Measurements on TeO2 (paratellurite, polarised along [110], along c, 293 K) yield a transverse speed of sound of 2.1 km/s. By experiment, one obtains for (Fe0.17Mg0.72Ca0.11)3Al2Si3O12 (Ia-3d, garnet, displacement along [001], along [110]) a transverse speed of sound of 4.9 km/s. Measurements on Na0.91Ca0.09Al1.09Si2.91O8 (plagioclase, displacement along [010], along [101]) yield a transverse speed of sound of 3 km/s. By experiment, one obtains for Al (cubic, 0 K) a transverse speed of sound of 3.3 km/s.